{"formula": "Ag (listed as electrical conductivity, near room temperature, 298 K)", "source": "lab-measured", "resistivity [μΩ cm]": 1.47}